Experimental results

Experiments find that Li0.9Ti0.9Ni1.2F6 (P42/mnm, powder, trirutile type) has a unit cell of a = 4.664 Å, c = 9.21 Å.
Experiment gives Ge8Sb2Te11 (trigonal) a unit cell of a = 4.191 Å, c = 38.24 Å.
Experiments find that Al2GeO5 (powder, kyanite, 298 K) has a unit cell of a = 7.213 Å, b = 8.01 Å, c = 5.673 Å.
Experiments find that NbTe4 (tetragonal) has a unit cell of a = 12.998 Å, c = 20.511 Å.
Experiments find that RhSe2 (Pa-3, pyrite) has a unit cell of a = 6.002 Å.
Experiment gives Na4MgV10O28(H2O)24 (huemulite) a unit cell of a = 11.77 Å, b = 11.838 Å, c = 9.018 Å.
Experiments find that CsPbCl3 (perovskite, high-temperature form, above 47 C) has a unit cell of a = 5.605 Å.
Experiment gives Ba0.97Ce0.8Ho0.2O3 (ceramic, orthorhombic perovskite, oxygen content 3-α) a unit cell of a = 8.758 Å, b = 6.189 Å, c = 6.194 Å.
Experiments find that CaMnSiO4 (glaucochroite) has a unit cell of a = 4.91 Å, b = 11.12 Å, c = 6.49 Å.
Experiments find that KNbO3 (orthorhombic, 298 K) has a unit cell of a = 5.692 Å.
Experiments find that Bi5FeTi3O15 (orthorhombic) has a unit cell of a = 5.445 Å, b = 5.455 Å, c = 41.31 Å.
Experiment gives TmCu4Al (P6/mmm, CaCu5 type) a unit cell of a = 5.026 Å, c = 4.138 Å.
Experiments find that Cs0.25MoO3 (x approximately 0.25) has a unit cell of a = 6.425 Å, b = 7.543 Å, c = 8.169 Å.
Experiments find that MnU3O10 (pseudohexagonal, alpha-UO3-derived, pseudohexagonal cell, dry-prepared) has a unit cell of a = 3.8 Å, c = 4.14 Å.
Experiment gives (Mg0.2Fe0.8)3Al2Si3O12 (almandite-pyrope, garnet, 296 K) a unit cell of a = 11.523 Å.
Experiment gives (NH4)3FeF6 a unit cell of a = 9.17 Å.